Measured properties

[lab-measured] Ga0.58In0.42Sb (polycrystal, 4.9e+17 carriers per cm³, n-type, Te-doped, 300 K): electron mobility = 1.46 m²/(V s)
[lab-measured] Cd3As2 (I41cd, degenerate n-type, approximate, carrier density at least 1e18 per cm3, 300 K): electron mobility = 2 m²/(V s)
[lab-measured] Hg0.7Cd0.3Te (n-type, electron density at most 5e13 cm-3, 77 K): electron mobility = 4 m²/(V s)
[lab-measured] InSb (film, 2e+16 carriers per cm³, n-type, 3 um heteroepitaxial layer on GaAs(100), defective near interface, Hall, 300 K): electron mobility = 5 m²/(V s)
[lab-measured] Cd3As2 (film, evaporated film, annealed at 475 C, Hall): electron mobility = 0.34 m²/(V s)
[lab-measured] HgTe0.8Se0.2 (F-43m, polycrystal, 8.1e+17 carriers per cm³, zincblende, Hall, 373 K): electron mobility = 0.89 m²/(V s)
[lab-measured] Cd0.215Hg0.785Te (5.1e+14 carriers per cm³, n-type, untreated, 77 K): electron mobility = 20 m²/(V s)
[lab-measured] Sn (intrinsic, semiconducting form of tin, 293 K): electron mobility = 0.2 m²/(V s)
[lab-measured] Ge (lattice mobility, 298 K): electron mobility = 0.38 m²/(V s)
[lab-measured] GaAs (film, 9.6e+13 carriers per cm³, n-type epitaxial layer, compensation ratio 0.91, 77 K): electron mobility = 4.5 m²/(V s)
[lab-measured] InSb (highest observed, 77 K): electron mobility = 110 m²/(V s)
[lab-measured] Si (Fd-3m, diamond, lattice mobility, 298 K): electron mobility = 0.15 m²/(V s)